{"formula": "TaC (ceramic, pressed and sintered, 1673 K)", "source": "experimental", "thermal conductivity [W/(m K)]": 40}
{"formula": "Pt (solid)", "source": "experimental", "thermal conductivity [W/(m K)]": 73.4}
{"formula": "PbS (lattice part, n-type, 1% Sb-doped, 923 K)", "source": "experimental", "thermal conductivity [W/(m K)]": 1.07}
{"formula": "ZrC (Fm-3m, rock salt)", "source": "experimental", "thermal conductivity [W/(m K)]": 20.61}
{"formula": "Be (hcp, 300 K)", "source": "experimental", "thermal conductivity [W/(m K)]": 200}
{"formula": "Y2O3 (ceramic, colourless, oxidising atmosphere, 99% purity, 0.5-4% porosity, 293 K)", "source": "experimental", "thermal conductivity [W/(m K)]": 12.5}
{"formula": "MgO (ceramic, 2073 K)", "source": "experimental", "thermal conductivity [W/(m K)]": 9.2}
{"formula": "Si3N4 (ceramic, β, hot-pressed without additives, over 98% dense, 300 K)", "source": "experimental", "thermal conductivity [W/(m K)]": 31}
{"formula": "ZrN (typical recommended value, 773 K)", "source": "experimental", "thermal conductivity [W/(m K)]": 22.5}
{"formula": "Be (P63/mmc, polycrystal, hcp, sintered powder, 373 K)", "source": "experimental", "thermal conductivity [W/(m K)]": 165}
{"formula": "UO2 (Fm-3m, fluorite, 2000 K)", "source": "experimental", "thermal conductivity [W/(m K)]": 2}
{"formula": "VB2 (1300 K)", "source": "experimental", "thermal conductivity [W/(m K)]": 42}
{"formula": "Se", "source": "experimental", "thermal conductivity [W/(m K)]": 3}
{"formula": "KCl (sylvine, 373 K)", "source": "experimental", "thermal conductivity [W/(m K)]": 4.94}
{"formula": "Au0.9997Fe0.0003 (annealed, residual resistivity ratio 9.0, 80 K)", "source": "experimental", "thermal conductivity [W/(m K)]": 250}
{"formula": "Al2O3 (ceramic, 1273 K)", "source": "experimental", "thermal conductivity [W/(m K)]": 5.12}
{"formula": "TiC (approximate value, 2673 K)", "source": "experimental", "thermal conductivity [W/(m K)]": 40}
{"formula": "Si3N4 (ceramic, engineering ceramic)", "source": "experimental", "thermal conductivity [W/(m K)]": 12}
{"formula": "Na24Si136 (type II clathrate, total, large electronic contribution, 300 K)", "source": "experimental", "thermal conductivity [W/(m K)]": 24}
{"formula": "Zr1.04N (ceramic, 89% dense, 1800 K)", "source": "experimental", "thermal conductivity [W/(m K)]": 23}
{"formula": "SrTiO3 (undoped, 323 K)", "source": "experimental", "thermal conductivity [W/(m K)]": 9.79}
{"formula": "Cu (273 to 373 K)", "source": "experimental", "thermal conductivity [W/(m K)]": 393.3}
{"formula": "Au (99.999% pure, 273 K)", "source": "experimental", "thermal conductivity [W/(m K)]": 310.52}
{"formula": "Al2O3", "source": "experimental", "thermal conductivity [W/(m K)]": 38.5}
{"formula": "Al2O3 (sapphire, synthetic, 295 K)", "source": "experimental", "thermal conductivity [W/(m K)]": 47}
{"formula": "Si3N4 (ceramic, hot-pressed with MgO sintering additive, 298 K)", "source": "experimental", "thermal conductivity [W/(m K)]": 54}
{"formula": "Cu (298.2 K)", "source": "experimental", "thermal conductivity [W/(m K)]": 379.8}
{"formula": "Ti", "source": "experimental", "thermal conductivity [W/(m K)]": 19.2}
{"formula": "Al2O3 (ceramic, sintered sheet, approximate heat-flow area)", "source": "experimental", "thermal conductivity [W/(m K)]": 25}
{"formula": "Rh (Fm-3m, fcc, 273 to 373 K)", "source": "experimental", "thermal conductivity [W/(m K)]": 151}
{"formula": "Al2SiO5 (polycrystal, sillimanite, 298 K)", "source": "experimental", "thermal conductivity [W/(m K)]": 9.09}
{"formula": "NaOH (solid phase)", "source": "experimental", "thermal conductivity [W/(m K)]": 0.92}